- KCl (298 K): formation enthalpy (measured) -437 kJ/mol
- As2Se3 (recalculated with newer auxiliary data, uncertainty 10 kJ/mol, 298.15 K): formation enthalpy (measured) -94 kJ/mol
- PbS (galena, 298.15 K): formation enthalpy (measured) -97.709 kJ/mol
- NaHg2: formation enthalpy (measured) -75 kJ/mol
- Zn2SiO4 (R-3, willemite, 298 K): formation enthalpy (measured) -1644 kJ/mol
- Mn3O4 (298 K): formation enthalpy (measured) -1387 kJ/mol
- InI (Cmcm, 298 K): formation enthalpy (measured) -115.9 kJ/mol
- CaTiSiO5 (titanite, 298.15 K): formation enthalpy (measured) -2601.4 kJ/mol
- H2SeO3 (298 K): formation enthalpy (measured) -524.46 kJ/mol
- MnSO4(H2O)4 (298 K): formation enthalpy (measured) -2256.4 kJ/mol
- NaClO3 (298 K): formation enthalpy (measured) -350 kJ/mol
- CdCO3 (298.15 K): formation enthalpy (measured) -751.87 kJ/mol
- Mn3(PO4)2 (crystalline, 298 K): formation enthalpy (measured) -3116.7 kJ/mol
- Sr3UO6 (weighted average of two sets of experiments, 298.15 K): formation enthalpy (measured) -3263.4 kJ/mol
- SbOCl (298 K): formation enthalpy (measured) -380 kJ/mol
- Sc2O3: formation enthalpy (measured) -1870 kJ/mol